## Cs (low-temperature value, T < theta/100, calorimetric)
Measured results
Debye temperature: 39 K

## Tl (fitted to heat capacity near half the Dulong-Petit value, calorimetric)
Measured results
Debye temperature: 96 K

## Pr (low-temperature limit (0 K))
Measured results
Debye temperature: 152 K

## Al (from room-temperature elastic constants, elastic, 298 K)
Measured results
Debye temperature: 405 K

## Ru (low-temperature value)
Measured results
Debye temperature: 600 K

## YS (calorimetric)
Measured results
Debye temperature: 358 K

## Re (from measurements near half the Debye temperature)
Measured results
Debye temperature: 300 K

## InSb (limit T to 0 K, calorimetric)
Measured results
Debye temperature: 206 K

## W (Bloch-Grüneisen fit, high-temperature value (theta/3 to theta), resistivity)
Measured results
Debye temperature: 333 K

## Ge (calorimetric)
Measured results
Debye temperature: 373 K

## RbCl (Fm-3m, NaCl structure, from elastic constants, zero pressure, elastic)
Measured results
Debye temperature: 161.5 K

## Ca (elastic)
Measured results
Debye temperature: 208 K

## Sn (low-temperature limit, approximate)
Measured results
Debye temperature: 200 K

## Np (orthorhombic, determined at low temperature)
Measured results
Debye temperature: 188 K

## Zr (calorimetric, 5 K)
Measured results
Debye temperature: 290 K

## CuCl (γ, cubic)
Measured results
Debye temperature: 164 K

## Fe (Im-3m, α, from Mössbauer recoilless fraction)
Measured results
Debye temperature: 400 K

## Ag (low-temperature T^3 fit, calorimetric)
Measured results
Debye temperature: 217 K

## Fe (low-temperature limit, calorimetric)
Measured results
Debye temperature: 470 K

## In
Measured results
Debye temperature: 120 K

## La (Debye fit where cv is half the Dulong-Petit value, calorimetric)
Measured results
Debye temperature: 132 K

## Cd (mostly from low-temperature calorimetry)
Measured results
Debye temperature: 209 K

## Dy (α′, at 0 K, elastic)
Measured results
Debye temperature: 183 K

## Pb (low-temperature limit T to 0, from elastic data, elastic)
Measured results
Debye temperature: 105 K